Measured properties

By experiment, one obtains for NH4NO3 (ammonia niter, 298 K) a standard entropy of 151 J/(mol K).
By experiment, one obtains for TiB2 (298.15 K) a standard entropy of 28 J/(mol K).
By experiment, one obtains for KMnO4 (298.15 K) a standard entropy of 172 J/(mol K).
Measurements on Nd2S3 (orthorhombic, 298 K) yield a standard entropy of 185 J/(mol K).
Measurements on ZrI4 (298 K) yield a standard entropy of 260 J/(mol K).
Measurements on Li2B4O7 (298.15 K) yield a standard entropy of 156 J/(mol K).
By experiment, one obtains for Cs2SeO4 (derived from solubility and calorimetric enthalpy data, 298.15 K) a standard entropy of 221 J/(mol K).
By experiment, one obtains for SiO2 (crystal II, 298.15 K) a standard entropy of 41 J/(mol K).
By experiment, one obtains for CuBr (298 K) a standard entropy of 96 J/(mol K).
By experiment, one obtains for CuGa2O4 (298 K) a standard entropy of 146 J/(mol K).
Measurements on LiPO3 (monoclinic, 298 K) yield a standard entropy of 72 J/(mol K).
Measurements on Co (hexagonal, 298 K) yield a standard entropy of 30 J/(mol K).
Measurements on VO2 (A (low-temperature), 298 K) yield a standard entropy of 51 J/(mol K).
By experiment, one obtains for TiCl3 (α, 298 K) a standard entropy of 140 J/(mol K).
Measurements on MgFe2O4 (298 K) yield a standard entropy of 124 J/(mol K).
By experiment, one obtains for Fe0.947O (298 K) a standard entropy of 59 J/(mol K).